## ZnS (deep acceptor, W2+/W+ transition, Zn site, optical ionisation, for W)
Measured results
defect level above the valence band: 2.548 eV

## Si (Fd-3m, diamond, shallow acceptor, for B)
Measured results
defect level above the valence band: 0.045 eV

## Si (electron-irradiated p-type float-zone, tentative assignment, for Bi-Bs pair)
Measured results
defect level above the valence band: 0.342 eV

## Ge (Ni-doped p-type samples, for Ni)
Measured results
defect level above the valence band: 0.23 eV

## Si (double donor +/++, interstitial, for V)
Measured results
defect level above the valence band: 0.3 eV

## Si (labelled D (electron trap), implanted impurity, for Au)
Measured results
defect level above the valence band: 0.35 eV

## GaP (acceptor, Cu-doped semi-insulating material, for Cu)
Measured results
defect level above the valence band: 0.68 eV

## Ge (approximate, quenched Ge, attributed to single vacancy, for vacancy)
Measured results
defect level above the valence band: 0.18 eV

## Si (deep level of interstitial Fe, for Fe)
Measured results
defect level above the valence band: 0.38 eV

## GaP (deep acceptor, Fe3+/Fe2+, p-type, thermal ionization energy, for Fe)
Measured results
defect level above the valence band: 0.7 eV

## SiC (film, 4H, deep boron (D-center), boron-defect complex, for B)
Measured results
defect level above the valence band: 0.54 eV

## GaP (F-43m, zincblende, shallow acceptor, Ga site, for Zn)
Measured results
defect level above the valence band: 0.0697 eV

## Si (acceptor, 7.00e14 cm-3 B, for B)
Measured results
defect level above the valence band: 0.045 eV

## Si (donor, substitutional, for Pt)
Measured results
defect level above the valence band: 0.32 eV

## Ge (acceptor, second of two levels, for Cd)
Measured results
defect level above the valence band: 0.15 eV

## Si (dominant recombination level, electron irradiated, for divacancy)
Measured results
defect level above the valence band: 0.71 eV

## GaAs (F-43m, zincblende, acceptor, for Li)
Measured results
defect level above the valence band: 0.044 eV

## GaN (P63mc, wurtzite, acceptor, on N site, for C)
Measured results
defect level above the valence band: 0.89 eV

## GaN (acceptor, approximate, for Zn)
Measured results
defect level above the valence band: 0.34 eV

## C (Fd-3m, diamond, acceptor, substitutional, boron below 8e20 cm-3, for B)
Measured results
defect level above the valence band: 0.38 eV

## Si (donor, substitutional, for Au)
Measured results
defect level above the valence band: 0.34 eV

## Ge (second (middle) acceptor level, substitutional, for Cu)
Measured results
defect level above the valence band: 0.32 eV

## GaAs (acceptor, for Mn)
Measured results
defect level above the valence band: 0.1 eV

## CuIn0.95Ga0.05Se2 (film, near-conduction-band trap, attributed to divacancy, optical threshold, for Se-Cu divacancy)
Measured results
defect level above the valence band: 0.88 eV

## Ge (acceptor, singly charged A-, for Ni)
Measured results
defect level above the valence band: 0.2 eV

## Si (Fd-3m, diamond, shallow acceptor, for Ga)
Measured results
defect level above the valence band: 0.074 eV

## InP (single acceptor (0/-), for Cr)
Measured results
defect level above the valence band: 0.94 eV

## SiC (P63mc, 6H, acceptor, for B)
Measured results
defect level above the valence band: 0.39 eV

## GaN (acceptor, approximate value, for Mg)
Measured results
defect level above the valence band: 0.2 eV

## Si (donor, for Hg)
Measured results
defect level above the valence band: 0.25 eV

## GaN (P63mc, wurtzite, deep acceptor, for C)
Measured results
defect level above the valence band: 0.9 eV

## ZnO (acceptor, Li on Zn site, from modelling resistivity above 400 K, for Li)
Measured results
defect level above the valence band: 0.86 eV